Measured properties

Task: give the experimental result for SiC (P63mc, 4H, 298 K).
Answer: unit cell a = 3.08 Å, c = 10.08 Å

Task: give the experimental result for K3Ti(O2)F5 (Fm-3m, disordered cryolite).
Answer: unit cell a = 8.84 Å

Task: give the experimental result for Al(UO2)2(PO4)2(OH)(H2O)8 (threadgoldite, monoclinic).
Answer: unit cell c = 19.72 Å

Q: What unit cell has been measured for Ba4Ge3S9Cl2 (hexagonal)?
A: a = 9.82 Å, c = 12.05 Å.

Q: What unit cell has been measured for InEr3C (Pm-3m, cubic antiperovskite)?
A: a = 4.83 Å.

Task: give the experimental result for KClO3 (monoclinic).
Answer: unit cell a = 4.66 Å, b = 5.6 Å, c = 7.1 Å

Q: What unit cell has been measured for LiAl (Fd-3m, NaTl type, 300 K)?
A: a = 6.37 Å.

Q: What unit cell has been measured for Ba (bcc)?
A: a = 5.03 Å.

Task: give the experimental result for CdSe (cubic, 300 K).
Answer: unit cell a = 6.05 Å

Task: give the experimental result for LuAlZn6O9 (P63/mmc, (1,6)-type).
Answer: unit cell a = 3.31 Å, c = 42.82 Å

Q: What unit cell has been measured for BaMgSi (P4/nmm, anti-PbFCl type)?
A: a = 4.61 Å, c = 7.87 Å.

Task: give the experimental result for RuNb (β'' martensite, monoclinic, low-temperature phase).
Answer: unit cell a = 8.1 Å